Laboratory data

Mn2SiO4 (300 K) | experimental | elastic constant C44 45.3 GPa
Si (diamond structure, 298 K) | experimental | elastic constant C44 79.62 GPa
NaCl (Fm-3m, NaCl structure, adiabatic, 298 K) | experimental | elastic constant C44 12.7 GPa
Cu0.9897Ge0.0103 | experimental | elastic constant C44 75 GPa
Mg1.89Si0.97H0.33O4 (Fd-3m, hydrous ringwoodite (γ), hydrous, 2.2 wt% H2O) | experimental | elastic constant C44 117 GPa
(Ta0.99Nb0.01Se4)2I (near the Peierls transition region, at 15 MHz) | experimental | elastic constant C44 1.4 GPa
Se (hexagonal, 300 K) | experimental | elastic constant C44 14.9 GPa
LiCl (300 K) | experimental | elastic constant C44 24.69 GPa
Ge (77 K) | experimental | elastic constant C44 68.7 GPa
ZnSO4(H2O)7 (orthorhombic, 298 K) | experimental | elastic constant C44 7.8 GPa
Mo (Im-3m, bcc, 1173 K) | experimental | elastic constant C44 100 GPa
Ge (Fd-3m, diamond, 298 K) | experimental | elastic constant C44 66.799 GPa
Co (hexagonal, adiabatic, 298 K) | experimental | elastic constant C44 75.3 GPa
Al72Pd19.5Mn8.5 (quasicrystal) | experimental | elastic constant C44 69.3 GPa
(ZrO2)0.8891(Y2O3)0.1109 (cubic, 473 K) | experimental | elastic constant C44 57.7 GPa
Ba (Im-3m, bcc) | experimental | elastic constant C44 10 GPa
LiI (cubic, 298 K) | experimental | elastic constant C44 13.5 GPa
LiC6 (stage 1) | experimental | elastic constant C44 10 GPa
Al2O3 (300 K) | experimental | elastic constant C44 147.39 GPa
Si | experimental | elastic constant C44 80.4 GPa
Dy (hexagonal, 298 K) | experimental | elastic constant C44 24.3 GPa
PbF2 (300 K) | experimental | elastic constant C44 24.54 GPa
MgF2 | experimental | elastic constant C44 55.4 GPa
SrO (240 K) | experimental | elastic constant C44 59.3 GPa
Mg1.86Fe0.14SiO4 (olivine, 298 K) | experimental | elastic constant C44 64.6 GPa
Pd (adiabatic, 300 K) | experimental | elastic constant C44 71.7 GPa
MgAl2O4 (Fd-3m, spinel, 298 K) | experimental | elastic constant C44 157.58 GPa
Mg0.845Fe0.155SiO3 (bronzite (orthopyroxene), 84.5 percent MgSiO3) | experimental | elastic constant C44 83 GPa
GaP (300 K) | experimental | elastic constant C44 70.47 GPa
SiC (P63mc, 6H) | experimental | elastic constant C44 161 GPa
LiF (adiabatic, 298 K) | experimental | elastic constant C44 63.6 GPa
KH2PO4 (293 K) | experimental | elastic constant C44 12.9 GPa